## Zr (P63/mmc, hcp, 298 K)
Experimental results
unit cell: a = 3.22 Å, c = 5.12 Å

## EuBr3 (PuBr3 type)
Experimental results
unit cell: a = 12.71 Å, b = 4.019 Å, c = 9.128 Å

## LaCuMg (P-62m, ZrNiAl type)
Experimental results
unit cell: a = 7.725 Å

## CaNiSi2O6 (clinopyroxene)
Experimental results
unit cell: a = 9.737 Å, b = 8.899 Å, c = 5.231 Å

## KNbO3 (orthorhombic Bmm2)
Experimental results
unit cell: a = 5.695 Å, b = 3.971 Å, c = 5.72 Å

## Nd0.09Y0.91Al3(BO3)4
Experimental results
unit cell: a = 9.295 Å, c = 7.236 Å

## Mg1.14Mo6S8
Experimental results
unit cell: a = 9.49 Å, c = 10.55 Å

## Cu2GeTe3
Experimental results
unit cell: a = 5.95 Å

## Ag3ScF6 (cryolite type)
Experimental results
unit cell: a = 5.854 Å, b = 6.037 Å, c = 8.415 Å

## Rh4Al13 (monoclinic, precipitate in decomposed melt-quenched Al-Rh alloy)
Experimental results
unit cell: a = 16.36 Å, b = 8.05 Å, c = 12.79 Å

## Sb (rhombohedral, hexagonal axes)
Experimental results
unit cell: a = 4.307 Å, c = 11.273 Å

## GaTe (mC24)
Experimental results
unit cell: a = 17.37 Å, b = 4.074 Å, c = 10.44 Å

## SiO2 (high quartz)
Experimental results
unit cell: a = 5.01 Å, c = 5.47 Å

## Mg (hcp, 298 K)
Experimental results
unit cell: a = 3.202 Å, c = 5.199 Å

## KNp2F9 (orthorhombic)
Experimental results
unit cell: a = 8.63 Å, b = 7.01 Å, c = 11.43 Å

## Bi2Sr2CaCu2O8.180 (film, 3e+21 carriers per cm³, overdoped; oxygen content inferred from Tc)
Experimental results
unit cell: c = 30.78 Å

## Eu2Ni8Si3 (P42/nmc)
Experimental results
unit cell: a = 9.98 Å, c = 7.485 Å

## LuAg2 (I4/mmm, MoSi2 type)
Experimental results
unit cell: a = 3.628 Å, c = 9.113 Å

## GeV4S8 (orthorhombic, 4 K)
Experimental results
unit cell: a = 6.796 Å, b = 6.84 Å, c = 9.641 Å

## Ag5.6Hg1.2GeSe6 (γ, orthorhombic)
Experimental results
unit cell: a = 7.696 Å, b = 7.696 Å, c = 10.884 Å

## MnAs (P63/mmc, B8, approximate composition)
Experimental results
unit cell: a = 3.72 Å, c = 5.7 Å

## TiCo2 (P63/mmc, MgNi2 type (C36))
Experimental results
unit cell: a = 4.729 Å, c = 15.423 Å

## MnNiSi0.8Ge0.2
Experimental results
unit cell: a = 5.927 Å, b = 3.629 Å, c = 6.928 Å

## Zn1.3Li0.6Ti1.1O3.6F0.4 (Fd-3m, spinel)
Experimental results
unit cell: a = 8.425 Å